Experimental results

Experiment gives LiNbO3 (at 600 nm) a refractive index of 2.29.
Experiment gives KIO2F2 (at 530 nm, along b, 298 K) a refractive index of 1.617.
Experiments find that Al6Si2O13 (Pbam, at 589 nm, mullite, free of Fe2O3 and TiO2, greatest principal value) has a refractive index of 1.654.
Experiment gives C (diamond, infrared ATR crystal) a refractive index of 2.4.
Experiment gives CdS (at 630 nm, in the basal plane) a refractive index of 2.44.
Experiment gives Ca3Fe2Si3O12 (at 589 nm, andradite) a refractive index of 1.89.
Experiments find that Al2O3 (at 589 nm, corundum, greatest principal value) has a refractive index of 1.768.
Experiments find that MnF2 (at 589 nm, orthorhombic, greatest principal value) has a refractive index of 1.492.
Experiments find that CaMgSi1.83Ti0.17O6 (at 589 nm, diopside, 10 wt% CaMgTi2O6 in diopside, middle principal value) has a refractive index of 1.708.
Experiment gives LiNbO3 (at 1060 nm, congruently melting composition, slightly Li-deficient, in the basal plane, 297.65 K) a refractive index of 2.2323.
Experiments find that BaSO4 (Pnma, at 431 nm, baryte, greatest principal value, 291 K) has a refractive index of 1.6607.
Experiment gives Be4Si2O7(OH)2 (at 589 nm, bertrandite, least principal value) a refractive index of 1.588.
Experiments find that Pb3(OH)2(CO3)2 (at 589 nm, hydrocerussite, in the basal plane) has a refractive index of 2.09.
Experiments find that CaTeO2(CO3) (Pbca, at 589 nm, mroseite, greatest principal value) has a refractive index of 1.89.
Experiments find that Ca3Al2O6(H2O)18 (at 589 nm, orthorhombic, greatest principal value) has a refractive index of 1.495.
Experiments find that Cu2SO5 (at 589 nm, dolerophane, least principal value) has a refractive index of 1.715.
Experiments find that CsI (at 10000 nm) has a refractive index of 1.74.
Experiments find that Ca5(PO4)3Cl (at 589 nm, chlorapatite, synthetic, along c) has a refractive index of 1.664.
Experiment gives CdS (at 3390 nm, hexagonal (6mm), in the basal plane) a refractive index of 2.276.
Experiment gives CaCO3 (293 K) a refractive index of 1.59.
Experiment gives FeOHSO4(H2O)7 (at 589 nm, middle principal value) a refractive index of 1.57.
Experiment gives KB5O8(H2O)4 (at 234.5 nm, middle principal value) a refractive index of 1.493.
Experiment gives Ag4Fe(CN)6 a refractive index of 1.56.
Experiment gives KNO3 (at 589 nm, middle principal value) a refractive index of 1.505.